In the laboratory, Ce (γ, 298 K) shows a heat capacity of 6.44 cal/(mol K).
In the laboratory, ZrC0.96 (298.15 K) shows a heat capacity of 9.016 cal/(mol K).
In the laboratory, NbC0.996 (298.15 K) shows a heat capacity of 8.81 cal/(mol K).
In the laboratory, Na2CO3 (288 to 371 K) shows a heat capacity of 28.9 cal/(mol K).
In the laboratory, NH4Cl (solid, 298 K) shows a heat capacity of 20.7 cal/(mol K).
According to lab measurements, NaCN (I, cubic, 298 K) has a heat capacity of 16.82 cal/(mol K).
In the laboratory, HgCl2 shows a heat capacity of 18.6 cal/(mol K).
In the laboratory, Te (II, 298 K) shows a heat capacity of 6.15 cal/(mol K).
In the laboratory, CdSe (298 K) shows a heat capacity of 11.855 cal/(mol K).
According to lab measurements, CaF2 (298 K) has a heat capacity of 17.1 cal/(mol K).
In the laboratory, FeSi2 (293 K) shows a heat capacity of 15.8 cal/(mol K).
In the laboratory, Mo (278 K) shows a heat capacity of 5.65 cal/(mol K).